As measured, ScN (cubic, theoretical density) is found to have a density of 4.21 g/cm³.
As measured, As (grey) is found to have a density of 5.77 g/cm³.